{"formula": "Rh", "source": "experimental", "pressure derivative of the bulk modulus": 4.5}
{"formula": "NaF (Fm-3m, NaCl structure, Murnaghan fit to 45 kbar)", "source": "experimental", "pressure derivative of the bulk modulus": 5.18}
{"formula": "YCrO3", "source": "experimental", "pressure derivative of the bulk modulus": 3.7}
{"formula": "LiBr", "source": "experimental", "pressure derivative of the bulk modulus": 5.3}
{"formula": "Al2O3 (polycrystal, Lucalox, adiabatic, 0-9.7 GPa, 298 K)", "source": "experimental", "pressure derivative of the bulk modulus": 4.44}
{"formula": "ScH3 (hcp)", "source": "experimental", "pressure derivative of the bulk modulus": 2.6}
{"formula": "Mg10Si3O18H4 (superhydrous phase B)", "source": "experimental", "pressure derivative of the bulk modulus": 5.8}
{"formula": "RbI", "source": "experimental", "pressure derivative of the bulk modulus": 5.6}